RbCoF3 (Pm-3m, perovskite (cubic), from room-temperature elastic constants, Hill average, elastic, 295 K) by measurement -> Debye temperature 397.3 K
Pr by measurement -> Debye temperature 141 K
Co (Debye fit to heat capacity where Cv is about half the Dulong-Petit value, calorimetric) by measurement -> Debye temperature 385 K
GaP (150 K) by measurement -> Debye temperature 493 K